Values from experiment

| compound | density [g/cm³], lab-measured |
|---|---|
| PuS (100% theoretical density) | 10.6 |
| MgSiO3 (protoenstatite, theoretical density from lattice constants) | 3.1 |